{"formula": "K2SiO3 (at 589 nm, greatest principal value, 298 K)", "source": "experimental", "refractive index": 1.528}
{"formula": "CaZrSi2O7 (at 589 nm, greatest principal value)", "source": "experimental", "refractive index": 1.738}
{"formula": "KI (average index)", "source": "experimental", "refractive index": 1.673}
{"formula": "NaAlSi3O8 (at 589 nm, albite, least principal value)", "source": "experimental", "refractive index": 1.532}
{"formula": "CdSe (extrapolated to infinite wavelength)", "source": "experimental", "refractive index": 2.42}
{"formula": "SiO2 (at 589 nm, high quartz (α-quartz in source's naming), high-temperature form, along c)", "source": "experimental", "refractive index": 1.54}
{"formula": "Ru (at 443 nm, in the basal plane)", "source": "experimental", "refractive index": 2.99}
{"formula": "(NH4)2WO4 (at 589 nm)", "source": "experimental", "refractive index": 1.709}
{"formula": "PbO (at 589 nm, massicot, greatest principal value)", "source": "experimental", "refractive index": 2.71}
{"formula": "Al2O3 (at 589 nm, hexagonal, along c)", "source": "experimental", "refractive index": 1.76}
{"formula": "UPCl10 (at 589 nm, greatest principal value)", "source": "experimental", "refractive index": 1.736}
{"formula": "KMg3AlSi3O10F2 (at 589 nm, fluorphlogopite, synthetic, greatest principal value)", "source": "experimental", "refractive index": 1.549}